Reported measurements

| composition | unit cell, experimental |
|---|---|
| Mg3N2 (Mn2O3 type) | a = 9.9 Å |